When Y (residual resistivity subtracted, 200 K) is measured, the resistivity is 38 μΩ cm.
When Cu (electrical conductivity, high-purity, approximate, 300 K) is measured, the resistivity is 1.7 μΩ cm.
Researchers measured Ag (99.9% Ag, 291 K) and found that its resistivity is 1.7 μΩ cm.
Researchers measured Pd (200 K) and found that its resistivity is 6.9 μΩ cm.
When C (graphite, printed as conductivity, in the basal plane) is measured, the resistivity is 40 μΩ cm.
When Au (77 K) is measured, the resistivity is 0.5 μΩ cm.
When Cu (conductivity, pure, 373 K) is measured, the resistivity is 2.2 μΩ cm.
Researchers measured Os (600 K) and found that its resistivity is 23 μΩ cm.
When Mn is measured, the resistivity is 159 μΩ cm.
Researchers measured La (298 K) and found that its resistivity is 56 μΩ cm.
Researchers measured Hf (polycrystal, α, iodide-process Hf, up to 1.5% Zr, 800 K) and found that its resistivity is 102 μΩ cm.
When Sn (I41/amd, β, 504 K) is measured, the resistivity is 22 μΩ cm.